Reported measurements

ZrC0.82 (ceramic, sintered, carbon-deficient, 298.2 K) was studied experimentally, and its thermal conductivity equals 0.1 W/(cm K).